Reported measurements

By experiment, one obtains for MnU6 (tI28) a unit cell of a = 10.29 Å, c = 5.24 Å.
Measurements on Na0.020Si (Fd-3m, powder, type II clathrate) yield a unit cell of a = 14.62 Å.
By experiment, one obtains for CoO (298 K) a unit cell of a = 4.26 Å.
By experiment, one obtains for H0.7Ti1.825O4 (powder, lepidocrocite type, stored at 70% relative humidity, interlayer H3O+) a unit cell of b = 18.7 Å, c = 3 Å.